composition	Knoop hardness (measured) [kgf/mm²]
KBr (200 g load)	5.9
MgO (periclase)	690
Pt (film, electrodeposited from fused cyanide at 600 C, 100 g load)	78
YB12 (Fm-3m, UB12 type, 100 g load)	2330
Al2O3 (sapphire, 1000 g load, 60° orientation to optic axis, 298 K)	2000
MgO (Fm-3m, (001) face, rocksalt, along [100])	400
TaC (Fm-3m, NaCl type)	1950
VC (1173 K)	400
Mo2C ((10-12) face, 100 g load, long diagonal parallel to a1, as-grown, 298 K)	1630
B4C (100 g load)	2300
GaAs (25 g indentation load)	750
AlN (ceramic, 100 g load)	1200
NiTi (polycrystal, 50 g load, annealed, nominal composition, large elastic recovery)	137
UN (100 g load)	455
CaCO3 (calcite, on cleavage face)	100
SiC (F-43m, beta (3C), 100 g load, polished, parallel to (100), 293 K)	2670
Si3N4 (ceramic, pressureless sintered, 0.5 kg load)	1360
Co (polycrystal, 50 g load, as-received rod, finely twinned)	341
NaCl	16
Mo2C ((10-12) face, 100 g load, long diagonal perpendicular to a1, as-grown, 298 K)	1480
KCl	8
Al2O3 (R-3c, corundum, 100 g load)	2020
SiO2 (quartz, 50 g load, in the basal plane)	790
ZnS (β)	175
TiB2 (ceramic, 300 g load)	2700
B4C (moulded)	2230
Al2SiO4F2 (topaz, 100 g load)	1250
TiC ((001) face, along [1-10], 298 K)	2750
TiN (100 g load, approximate value)	1800
Pt	40
MgO (ceramic, typical sintered ceramic)	700
AlSb (F-43m, zincblende)	360